Reported measurements

formula & method & bulk modulus [GPa] \\
\hline
CaTiO3 (perovskite, isotropic aggregate) & experiment & 177 \\
CaO (cubic) & experiment & 114.7 \\
Au (Fm-3m, fcc, isothermal) & experiment & 163 \\
Zn (polycrystal, hcp) & experiment & 68.3 \\
Mg2SiO4 (forsterite, adiabatic, Voigt-Reuss-Hill average, 298 K) & experiment & 128.2 \\
HfGeO4 & experiment & 242 \\
USb (8-coordinate, high-pressure phase) & experiment & 84 \\
ZnO & experiment & 133 \\
SrMoO4 & experiment & 73 \\
MgAl2O4 (Fd-3m, spinel, adiabatic, 298 K) & experiment & 197.43 \\
SiO2 (alpha-quartz, isothermal, 298 K) & experiment & 37.4 \\
NaBr (Fm-3m, rock salt, adiabatic, from single-crystal constants, 295 K) & experiment & 20.65 \\
Ca3Cr2(SiO4)3 (uvarovite garnet, adiabatic) & experiment & 162 \\
C3N4 (Cmc21, orthorhombic) & experiment & 235 \\
Pb0.824Tl0.176 (from single-crystal elastic constants, 296 K) & experiment & 42.6 \\
Cu0.9585Ga0.0415 & experiment & 135.7 \\